{"formula": "ZnTm2S4 (Pnma, olivine type, experimental density)", "source": "lab-measured", "density [g/cm³]": 5.43}